NiAl2O4
Band gap: 3.34 eV

Zn2SiO4
Band gap: 5.4 eV